As measured, Cu0.706Zn0.294 (polycrystal, 400 K) is found to have a resistivity of 7.2 μΩ cm.
As measured, Mg (77 K) is found to have a resistivity of 0.55 μΩ cm.
Bi2Sr2CaCu2O8 (optimally doped, unspecified oxygen excess, in the basal plane, 300 K) was studied experimentally, and its resistivity equals 280 μΩ cm.
As measured, Na (electrical conductivity) is found to have a resistivity of 4.8 μΩ cm.
Al (ideal, residual resistivity subtracted, 80 K) was studied experimentally, and its resistivity equals 0.25 μΩ cm.
Be (ideal, residual resistivity subtracted, 295 K) was studied experimentally, and its resistivity equals 3.2 μΩ cm.
As measured, Cu0.2281Pd0.7719 (300 K) is found to have a resistivity of 37 μΩ cm.
As measured, Nb (standard conditions) is found to have a resistivity of 12 μΩ cm.
As measured, Cu0.766Ni0.234 (fcc solid solution) is found to have a resistivity of 30 μΩ cm.
Zn (printed as conductivity, 273 K) was studied experimentally, and its resistivity equals 5.5 μΩ cm.
As measured, In (average over an unstated temperature range, not a room-temperature value) is found to have a resistivity of 5.2 μΩ cm.
As measured, Pr is found to have a resistivity of 68 μΩ cm.
As measured, Fe5Si3 (293 K) is found to have a resistivity of 170 μΩ cm.
As measured, PbO2 is found to have a resistivity of 92 μΩ cm.
As measured, Al88Mn12 (icosahedral, melt-spun ribbon, as quenched, 298 K) is found to have a resistivity of 55 μΩ cm.
As measured, Rh (fcc, about 99.9% purity, 300 K) is found to have a resistivity of 5 μΩ cm.
Nb0.1W0.9 (arc-cast) was studied experimentally, and its resistivity equals 22 μΩ cm.
As measured, Mo (polycrystal, industrial purity, 298 K) is found to have a resistivity of 5.7 μΩ cm.
Cu0.8926Ni0.1074 (293 K) was studied experimentally, and its resistivity equals 14 μΩ cm.
As measured, Zn (P63/mmc, hcp, in the basal plane, 273 K) is found to have a resistivity of 5.4 μΩ cm.
As measured, IrO2 (rutile or MoO2 type, 300 K) is found to have a resistivity of 50 μΩ cm.
As measured, Cu0.878Au0.122 (70 wt% Cu, 273 K) is found to have a resistivity of 7.1 μΩ cm.
Cu (standard value for cable conductors, 293 K) was studied experimentally, and its resistivity equals 1.7 μΩ cm.
Cu (RRR 200, zero field, 293 K) was studied experimentally, and its resistivity equals 1.7 μΩ cm.